- Au (film, at 950 nm, evaporated on glass, annealed or aged): refractive index (measured) 0.19
- CaCO3 (P63/mmc, at 589 nm, vaterite, synthetic, in the basal plane): refractive index (measured) 1.55
- Al2O3 (R-3c, at 110254 nm, sapphire, in the basal plane): refractive index (measured) 3.1019
- CdGeAs2 (long-wavelength electronic limit n_inf, extrapolated, along c): refractive index (measured) 3.608
- Be3Al2Si6O18 (at 589 nm, beryl, golden beryl, in the basal plane): refractive index (measured) 1.575
- InP (at 632.8 nm): refractive index (measured) 3.47
- Be3Al2Si6O18 (at 589 nm, beryl, flux-grown synthetic emerald, in the basal plane): refractive index (measured) 1.565
- BaF2 (at 4300 nm): refractive index (measured) 1.4546
- Fe (at 559 nm, 298 K): refractive index (measured) 3.46
- SiO2 (at 1014 nm, quartz, greatest principal value): refractive index (measured) 1.5433
- Al2O3 (ceramic, α): refractive index (measured) 1.77
- SiO2 (melanophlogite): refractive index (measured) 1.461
- Cr (at 633 nm): refractive index (measured) 3.2
- BaAl2Si3O10(H2O)4 (at 671 nm, edingtonite, middle principal value): refractive index (measured) 1.5466
- B2O3 (amorphous): refractive index (measured) 1.459
- Ge (at 2100 nm): refractive index (measured) 4.1
- SiO2 (amorphous, film, LPCVD from SiH4+O2 at 450 C, contains H): refractive index (measured) 1.44
- ZrSiO4 (at 589 nm, zircon, single value): refractive index (measured) 1.92
- KCu(CN)2 (P21/c, at 589 nm, monoclinic, least principal value): refractive index (measured) 1.589
- Fe(UO2)2(AsO4)2(H2O)8 (at 589 nm, metakahlerite, greatest principal value): refractive index (measured) 1.642
- CaWO4 (at 420 nm): refractive index (measured) 1.94
- AgCl (at 2000 nm): refractive index (measured) 2
- SiO2 (C2/c, coesite, single value): refractive index (measured) 1.596
- KAlSi2O6 (at 589 nm, leucite, average over natural samples, in the basal plane): refractive index (measured) 1.51
- Na3PO4NaBO2(H2O)18 (at 589 nm, least principal value): refractive index (measured) 1.445
- NaHF2 (at 589 nm, along c): refractive index (measured) 1.33
- Co(ClO4)2(H2O)6 (at 589 nm, least principal value): refractive index (measured) 1.49
- Al (at 1239.8 nm): refractive index (measured) 1.2188
- YPO4 (I41/amd, at 589 nm, xenotime, natural mineral, along c): refractive index (measured) 1.827
- Ba0.5Sr0.5Nb2O6 (P4bm, at 632.8 nm, in the basal plane): refractive index (measured) 2.3123
- SiO2 (amorphous, at 550 nm, labelled quartz, density and index of fused silica): refractive index (measured) 1.46
- BaCu3(VO4)2(OH)2 (at 589 nm, vésignieite, least principal value): refractive index (measured) 2.04